Laboratory data

Ti0.91Rh0.04Au0.05 (polycrystal) | measured | superconducting temperature 3 K
Nb (Im-3m, bcc) | measured | superconducting temperature 9 K
TlBa2Ca2Cu3O9 (film, Tl-1223, zero resistance) | measured | superconducting temperature 103 K
V63Ir37 (Pm-3n, A15) | measured | superconducting temperature 1.7 K
YBa2Cu3O6.94 (twinned, transition width 0.8 K) | measured | superconducting temperature 91 K
CeCu2Si2 (A/S-type crystal, tetragonal) | measured | superconducting temperature 0.68 K
YBa2Cu3O7 (oxygen content given only as 6+δ) | measured | superconducting temperature 92 K
Sc0.2Zr0.2Nb0.2Rh0.2Pd0.2 (Pm-3m, CsCl type) | measured | superconducting temperature 3.9 K
Bi26Tl74 (disordered state) | measured | superconducting temperature 4.4 K
Sn (bulk) | measured | superconducting temperature 3.7 K
Ti0.137Ta0.863 (polycrystal, β, homogenized and cold-worked) | measured | superconducting temperature 7.1 K
HgBa2Ca3Cu4O10 (P4/mmm, Hg-1234, tetragonal) | measured | superconducting temperature 126 K
Tl0.8Pr0.6Sr1.6CuO5 (oxygen-deficient, O content 5-delta) | measured | superconducting temperature 40 K
HgBa2CuO4 (tetragonal, unspecified oxygen excess) | measured | superconducting temperature 94 K
Tl2Ba2CuO6 (I4/mmm, polycrystal, onset, prepared at 850 C in air, minor impurity phases) | measured | superconducting temperature 55 K
OsNb | measured | superconducting temperature 1.4 K
La2Rh3Si5 (Ibam, U2Co3Si5 type) | measured | superconducting temperature 4.5 K
In | measured | superconducting temperature 3.4 K
TcBe22 (Fd-3m, ZrZn22 type) | measured | superconducting temperature 5.2 K
MoC | measured | superconducting temperature 8 K
BaPb0.75Bi0.25O3 (perovskite) | measured | superconducting temperature 13 K
Ge2La (I41/amd, ThSi2 type (tI12)) | measured | superconducting temperature 2.6 K
Nb (Im-3m, bcc) | measured | superconducting temperature 9.1 K
Ti (film, condensed thin film) | measured | superconducting temperature 1.3 K